SiC (R3m, 15R, n-type, 1E18-1E19 cm-3, longitudinal, 300 K) was studied experimentally, and its electron mass equals 0.53 m_e.
As measured, GaAs (300 K) is found to have an electron mass of 0.067 m_e.